Measured properties

Experiment gives BaTiO3 (at 600 nm, in the basal plane) a refractive index of 2.43. Experiment gives SiO2 (at 589 nm, low-tridymite, synthetic, middle principal value) a refractive index of 1.469. Experiments find that Mn3B2O6 (at 589 nm, jimboite, middle principal value) has a refractive index of 1.794. Experiment gives CaNiSi2O6 (at 589 nm, clinopyroxene, greatest principal value) a refractive index of 1.7742. Experiments find that CaAl12O19 (at 589 nm, about 3 wt% Ti, Fe, Si, Mg oxide impurities, along c) has a refractive index of 1.758. Experiments find that MgSiO3 (at 589 nm, enstatite (orthorhombic), middle principal value) has a refractive index of 1.653. Experiments find that Ca1.935Fe0.94Na0.005K0.005Mn0.005Mg0.01Al2.135Ti0.005Si2.985O12(OH) (at 589 nm, epidote, natural, least principal value) has a refractive index of 1.734. Experiment gives LiAlSi4O10 (P2/c, at 589 nm, petalite, least principal value) a refractive index of 1.504. Experiments find that Na3Mg(PO4)(CO3) (at 589 nm, bradleyite) has a refractive index of 1.525. Experiments find that Co3(AsO4)2(H2O)8 (at 589 nm, erythrite, single value listed) has a refractive index of 1.66. Experiment gives CuFe6(PO4)4(OH)8(H2O)4 (at 589 nm, chalcosiderite) a refractive index of 1.84. Experiments find that NaF (at 589 nm, cubic) has a refractive index of 1.3252. Experiment gives MgO (infrared material) a refractive index of 1.7. Experiments find that Ni3(PO4)2(H2O)8 (C2/m, at 589 nm, arupite, least principal value) has a refractive index of 1.632. Experiments find that CsH2AsO4 (along c) has a refractive index of 1.532. Experiment gives Ti (at 632.8 nm, measured in electrolyte) a refractive index of 3.26.